Values from experiment

When La1.85Sr0.15CuO4 (powder, from data point at 0.6 GPa) is measured, the bulk modulus is 170 GPa.